Measured properties

formula & method & ordered moment [μB] \\
\hline
Mn3Pt (Cu3Au type, high-temperature collinear F-phase, at the 400 K transition, ordered Mn sites, for Mn) & experiment & 3.4 \\
La0.6Sr0.4FeO3 (R-3c, powder, rhombohedral perovskite, CO/CO2-reduced, about 7-10% oxygen vacancies, for Fe, 290 K) & experiment & 3.8 \\
Ni2MnGa (Mn on Mn site, for Mn, 230 K) & experiment & 2.27 \\
Y2Co7B3 (P6/mmm, Co 2c site, for Co) & experiment & 1.66 \\
Fe3Si (Fm-3m, D03, A and C sites, for Fe) & experiment & 1.2 \\
Y2Fe14B (P42/mnm, 4c site, for Fe, 4.2 K) & experiment & 2.25 \\
Mn3Si (DO3, B site, for Mn) & experiment & 1.7 \\
CrAs (Pnma, MnP type, double-helix order, for Cr) & experiment & 1.67 \\
Mn1.09Sb (for Mn) & experiment & 3.45 \\
LaOFeAs (for Fe) & experiment & 0.63 \\
Dy (for Dy, 4.2 K) & experiment & 9.5 \\
Mn2Sb (P4/nmm, Mn(II) site 2c, antiparallel to Mn(I), for Mn, 298 K) & experiment & 2.66 \\
La2CuO4 (approximate ordered moment, for Cu) & experiment & 0.6 \\
Ho0.6Er0.4Rh4B4 (powder, average over Ho and Er atoms, for Ho,Er, 1.6 K) & experiment & 5 \\
ErCrO3 (orthorhombic perovskite, for Cr) & experiment & 2.9 \\
DyFe3(BO3)4 (low temperature, for Fe) & experiment & 4.5 \\
NpPd3 (for Np) & experiment & 2 \\
ErRh2Si2 (for Er) & experiment & 7.74 \\
YFe10.2Si1.8 (I4/mmm, powder, ThMn12 type, 8f site, shared with Si, for Fe, along c, 298 K) & experiment & 1.39 \\
TbCo3B2 (Cmmm, for Tb, 1.5 K) & experiment & 5.2 \\
URhAl (P-62m, ZrNiAl type, Rh(II) site, in Rh-Al plane, for Rh) & experiment & 0.03 \\
Cr1.83Fe0.17Al (for Cr) & experiment & 0.42 \\
Co2MnSi (Fm-3m, L21, for Mn) & experiment & 3.6 \\
Eu (Im-3m, helical structure, for Eu, 4.2 K) & experiment & 5.9 \\
Mn2GeS4 (Pnma, orthorhombic, for Mn, 4.2 K) & experiment & 4.7 \\
NH4MnCl3 (cubic, orthorhombically distorted below TN, for Mn, 4.2 K) & experiment & 5 \\
PrCo4B (P6/mmm, 2c site, for Co, 2 K) & experiment & 1.5 \\
TbCo2Ge2 (I4/mmm, powder, ThCr2Si2 type, for Tb, along c, 4.2 K) & experiment & 8.5 \\
Nd0.5Sr0.5MnO3 (Mn3+ site, charge-ordered state, for Mn) & experiment & 3 \\
Ce0.94Y0.06PdAl (P-62m, powder, ZrNiAl type, amplitude of incommensurate modulated structure, for Ce, 1.3 K) & experiment & 1.6 \\
TbPdSn (Pnma, TiNiSi type, for Tb) & experiment & 7.6 \\
TbTiO3 (size; printed sign shows direction, for Ti, 4.2 K) & experiment & 0.65 \\